Experiments find that PbWO4 (at 589 nm, raspite, middle principal value) has a refractive index of 2.27.
Experiment gives RbSiAlO4 (at 589 nm, in the basal plane) a refractive index of 1.53.
Experiment gives HgS (at 589 nm, cinnabar, in the basal plane) a refractive index of 2.85.
Experiments find that CaF2 (ceramic, at 260 nm, 293 K) has a refractive index of 1.4638.
Experiment gives Si (at 633 nm) a refractive index of 3.8.
Experiments find that BaCu3(VO4)2(OH)2 (at 589 nm, vésignieite, middle principal value) has a refractive index of 2.07.
Experiment gives K2MoOS3(KCl) (at 1320 nm, along c, 298 K) a refractive index of 1.87.
Experiment gives KBr (at 206 nm, 321 K) a refractive index of 1.986.
Experiment gives AgI (at 589 nm, 298 K) a refractive index of 2.218.
Experiments find that Cd2MgCl6(H2O)12 (yellow light, middle principal value) has a refractive index of 1.5331.
Experiment gives NaCaAlF6(H2O) (at 589 nm, pachnolite, least principal value) a refractive index of 1.411.
Experiments find that AgCl (at 3000 nm) has a refractive index of 2.002.
Experiment gives PbWO4 (I41/a, at 589 nm, stolzite, relative to air, in the basal plane) a refractive index of 2.2685.
Experiments find that CaFeSi2O6 (at 589 nm, hedenbergite, middle principal value) has a refractive index of 1.735.
Experiments find that Cs2Mn(SO4)2(H2O)6 (at 656 nm, least principal value) has a refractive index of 1.4922.
Experiments find that NaAlGe3O8 (at 589 nm, least principal value) has a refractive index of 1.606.
Experiment gives Al2O3 (R-3c, sapphire, fast axis, along c) a refractive index of 1.76.
Experiments find that BaSi2Al2O8 (at 589 nm, uniaxial form, along c) has a refractive index of 1.5712.
Experiments find that ZnSe (mid-infrared) has a refractive index of 2.42.
Experiment gives As2O3 (arsenolite, cubic, isotropic) a refractive index of 1.75.
Experiments find that Fe2Al5 (at 505 nm) has a refractive index of 1.96.
Experiments find that Na2Cu(CO3)2(H2O)3 (at 589 nm, chalconatrite, least principal value) has a refractive index of 1.483.
Experiment gives SiO2 (quartz, violet light) a refractive index of 1.557.
Experiments find that S (at 589 nm, optically biaxial crystal, least principal value, 293 K) has a refractive index of 1.9579.